Experimental results

composition, source, refractive index
"NaBr (Fm-3m, at 589 nm, NaCl type, 291 K)", measured, 1.641
ZnSe (at 476 nm), measured, 2.7
"Mg2Al4Si5O18 (at 589 nm, β-indialite (low-temperature hexagonal), along c)", measured, 1.537
"Na2SiO3(H2O)5 (at 589 nm, greatest principal value)", measured, 1.467
"GaN (at 589 nm, cubic)", measured, 2.398
"LiTaO3 (at 800 nm, in the basal plane)", measured, 2.1538
"KAlSiO4 (at 589 nm, kalsilite, natural mineral, 2.1% Na2O, 1.6% Fe2O3, in the basal plane)", measured, 1.543
NaF (at 486 nm), measured, 1.328